SiO2 (α-quartz, along c, 273 to 691 K) | measured | linear thermal expansion coefficient 10 10⁻⁶/K
Se (along c, 288 to 328 K) | measured | linear thermal expansion coefficient -18 10⁻⁶/K
Pu (C2/m, β, body-centered monoclinic, high-temperature phase) | measured | linear thermal expansion coefficient 42 10⁻⁶/K
Sc (P63/mmc, polycrystal, α, close-packed hexagonal, 297 K) | measured | linear thermal expansion coefficient 10 10⁻⁶/K
Al (polycrystal, electrodeposited, unalloyed, 223 to 366 K) | measured | linear thermal expansion coefficient 24 10⁻⁶/K
Fe (α (bcc), 273 to 373 K) | measured | linear thermal expansion coefficient 12 10⁻⁶/K
Ti5Si3 (along c) | measured | linear thermal expansion coefficient 22 10⁻⁶/K
Ba0.4Sr0.6Co0.8Fe0.2O3 (oxygen-deficient (O3-delta), may include chemical expansion, 323 to 1273 K) | measured | linear thermal expansion coefficient 20 10⁻⁶/K
NaBr (Fm-3m, rock-salt, 10.31 K) | measured | linear thermal expansion coefficient 0.25 10⁻⁶/K
Mo2C (film, hexagonal) | measured | linear thermal expansion coefficient 6 10⁻⁶/K
LuAlO3 (perovskite, average of literature values, along b, 298 K) | measured | linear thermal expansion coefficient 10 10⁻⁶/K
C (Fd-3m, film, diamond, CVD diamond, 1000 K) | measured | linear thermal expansion coefficient 4.4 10⁻⁶/K
Pt (500 K) | measured | linear thermal expansion coefficient 9.5 10⁻⁶/K
Cr3C2 (ceramic) | measured | linear thermal expansion coefficient 9.8 10⁻⁶/K
CuInSe2 | measured | linear thermal expansion coefficient 9.5 10⁻⁶/K
ThC0.76 (ordered, below order-disorder transition, 300 to 1020 K) | measured | linear thermal expansion coefficient 5.8 10⁻⁶/K
Be (P63/mmc, polycrystal, hcp, unworked isostatically pressed powder metallurgy metal, 278 to 333 K) | measured | linear thermal expansion coefficient 11 10⁻⁶/K
CaF2 (316 K) | measured | linear thermal expansion coefficient 19 10⁻⁶/K
Co (β, 298 to 773 K) | measured | linear thermal expansion coefficient 13 10⁻⁶/K
Pt (273 K) | measured | linear thermal expansion coefficient 8.7 10⁻⁶/K
BAs (298 K) | measured | linear thermal expansion coefficient 4.2 10⁻⁶/K
Mg2Ge (300 K) | measured | linear thermal expansion coefficient 15 10⁻⁶/K
Be (P63/mmc, hcp, 293 K) | measured | linear thermal expansion coefficient 12 10⁻⁶/K
MgO | measured | linear thermal expansion coefficient 9 10⁻⁶/K